Laboratory data

Researchers measured BeO (ceramic, α, ~99% BeO, 3.008 g/cm3, 673 K) and found that its thermal conductivity is 58.6 W/(m K).

Researchers measured In (150 K) and found that its thermal conductivity is 93.9 W/(m K).

Researchers measured Si3N4 and found that its thermal conductivity is 30.1 W/(m K).

When BeO (density 3010 kg/m3, fully dense, 1073 K) is measured, the thermal conductivity is 27.01 W/(m K).

When Cu (polycrystal, oxygen-free copper, 99.95%) is measured, the thermal conductivity is 391 W/(m K).

Researchers measured Sn (173 K) and found that its thermal conductivity is 74 W/(m K).

When CaCO3 is measured, the thermal conductivity is 2.5 W/(m K).

When InAs is measured, the thermal conductivity is 35 W/(m K).

Researchers measured ZrO2 (Fm-3m, cubic fluorite, 1573 K) and found that its thermal conductivity is 2.094 W/(m K).

Researchers measured NiFe2O4 (Fd-3m, inverse spinel, approximate value, 298 K) and found that its thermal conductivity is 3.8 W/(m K).

When Hf (573 K) is measured, the thermal conductivity is 21 W/(m K).

When Fe (99.92% pure, 373.15 K) is measured, the thermal conductivity is 67.454 W/(m K).

Researchers measured MgO (873 K) and found that its thermal conductivity is 12 W/(m K).

When Al2O3 (sapphire, along c) is measured, the thermal conductivity is 32.5 W/(m K).

When SiO2 (quartz, average of literature measurements, mostly 20-35 C, 298 K) is measured, the thermal conductivity is 8.4 W/(m K).

When Zr (173 K) is measured, the thermal conductivity is 27.35 W/(m K).

When Ni (500 K) is measured, the thermal conductivity is 72.1 W/(m K).

When Bi0.5Sb1.5Te3 (lattice part, p-type ingot, 473 K) is measured, the thermal conductivity is 0.7 W/(m K).

When As (smoothed by polynomial fit in temperature, 200 K) is measured, the thermal conductivity is 67.937 W/(m K).

When W (1000 K) is measured, the thermal conductivity is 125 W/(m K).

Researchers measured Pb (pure, 291 K) and found that its thermal conductivity is 34.6 W/(m K).

When Cd (99.995%, annealed, 200 K) is measured, the thermal conductivity is 96 W/(m K).

When Be (293 K) is measured, the thermal conductivity is 180 W/(m K).

Researchers measured Ga2O3 (β, along [100]) and found that its thermal conductivity is 10.9 W/(m K).